{"formula": "Rb (bcc, 293 K)", "source": "measured", "heat capacity [J/(mol K)]": 31.3}
{"formula": "BN (F-43m, c-BN (zincblende), 300 K)", "source": "measured", "heat capacity [J/(mol K)]": 16.03}
{"formula": "Mo (mean over 0-100 C, 273 to 373 K)", "source": "measured", "heat capacity [J/(mol K)]": 24.9}
{"formula": "Gd2O3 (298.15 K)", "source": "measured", "heat capacity [J/(mol K)]": 105.5}
{"formula": "Na (Im-3m, bcc, 298 K)", "source": "measured", "heat capacity [J/(mol K)]": 28.4}
{"formula": "Zr (hexagonal, 273 to 373 K)", "source": "measured", "heat capacity [J/(mol K)]": 27}
{"formula": "USb2 (tetragonal, 298.15 K)", "source": "measured", "heat capacity [J/(mol K)]": 80.2}
{"formula": "Eu2O3 (298 K)", "source": "measured", "heat capacity [J/(mol K)]": 122.2}